Experiments find that Cu2PbSiS4 (α, trigonal) has a unit cell of a = 6.056 Å.
Experiments find that Li0.75FePO4 (powder, olivine-type, Pmnb setting; Li content inferred from Vegard's law, 298 K) has a unit cell of a = 5.95 Å, b = 10.2 Å, c = 4.73 Å.
Experiments find that AlAu3 (P4132, beta-Mn type) has a unit cell of a = 6.909 Å.
Experiment gives K(V2O)(VO)(P2O7)2 a unit cell of a = 5.201 Å, b = 12.661 Å, c = 9.476 Å.
Experiment gives CdPr(LiF4)2 (scheelite) a unit cell of a = 5.177 Å, c = 10.822 Å.
Experiment gives Cu9Fe8S16 (talnakhite, cubic) a unit cell of a = 10.591 Å.
Experiment gives Mn (P4132, β) a unit cell of a = 6.326 Å.
Experiments find that CaBPO5 (trigonal) has a unit cell of c = 6.616 Å.
Experiment gives Na4GeO4 a unit cell of a = 5.688 Å, b = 5.701 Å, c = 8.583 Å.
Experiment gives Ce2Te5 (Nd2Te5 type) a unit cell of a = 4.444 Å.
Experiments find that Sn20.5As22I8 (Pm-3n, clathrate type-I) has a unit cell of a = 11.092 Å.
Experiment gives C (β-carbyne) a unit cell of a = 8.24 Å, c = 7.68 Å.